- Cs3Sb (at 1064 nm): extinction coefficient (lab-measured) 0.043
- Cu (at 12398 nm): extinction coefficient (lab-measured) 72
- Pt (at 579 nm): extinction coefficient (lab-measured) 4.4
- GaAs (at 60000 nm): extinction coefficient (lab-measured) 0.0069
- Au (film, at 3.136 nm): extinction coefficient (lab-measured) 0.0062
- Mn (at 414 nm): extinction coefficient (lab-measured) 2.5
- Ti (at 775 nm): extinction coefficient (lab-measured) 3.5
- Ta (at 472 nm, bulk): extinction coefficient (lab-measured) 3
- Si3N4 (amorphous, at 275.5 nm): extinction coefficient (lab-measured) 0.00022
- Ag (film, at 10000 nm, 298 K): extinction coefficient (lab-measured) 69
- CdS (film, at 633 nm, evaporated, includes scattering loss): extinction coefficient (lab-measured) 0.0017
- NaCl (at 124 nm): extinction coefficient (lab-measured) 0.71
- Os (at 8265 nm): extinction coefficient (lab-measured) 34
- CuAlO2 (film, at 400 nm, 400 nm thick nanocrystalline film, grains over 90 nm, 298 K): extinction coefficient (lab-measured) 0.08
- Ag (film, at 250 nm): extinction coefficient (lab-measured) 1.4
- Au (film, at 2000 nm, thick annealed film): extinction coefficient (lab-measured) 11
- Ni (at 589 nm, electrolytic): extinction coefficient (lab-measured) 3.4
- InP (F-43m, at 619.9 nm, zincblende): extinction coefficient (lab-measured) 0.32
- Cs3Sb (at 405 nm): extinction coefficient (lab-measured) 2.2
- Cu (at 640 nm): extinction coefficient (lab-measured) 3.6
- Cu (film, at 700 nm): extinction coefficient (lab-measured) 4
- SiC (at 193.7 nm, hexagonal, in the basal plane): extinction coefficient (lab-measured) 1.4
- PbTe (at 632.8 nm): extinction coefficient (lab-measured) 4.1
- GaP (at 10000 nm, n-type): extinction coefficient (lab-measured) 0.027
- Au (at 1510 nm, 298 K): extinction coefficient (lab-measured) 9.6
- Ni (at 10600 nm): extinction coefficient (lab-measured) 39
- Rh (at 427.5 nm): extinction coefficient (lab-measured) 4.4
- TiN0.4C0.6 (at 650 nm): extinction coefficient (lab-measured) 2.1
- TiO2 (film, at 640 nm, ALD film, 60 nm thick, 428 K): extinction coefficient (lab-measured) 0.00046
- Ti (at 488 nm): extinction coefficient (lab-measured) 2.4
- Ag (film, at 370 nm, vacuum-deposited thin film): extinction coefficient (lab-measured) 1.7
- Ge (at 436 nm): extinction coefficient (lab-measured) 2.2